Laboratory data

CsB(CN)4 | experimental | melting point 420 °C
La2O3 (freezing point) | experimental | melting point 2256 °C
GdB4 (tetragonal) | experimental | melting point 2650 °C
Cs | experimental | melting point 28.5 °C
LiHg (freezing point at 50.0 at% Li, liquidus maximum) | experimental | melting point 600.5 °C
Fe0.95O | experimental | melting point 1377 °C
NbC (face-centred cubic) | experimental | melting point 3480 °C
ThO2 (cubic) | experimental | melting point 3390 °C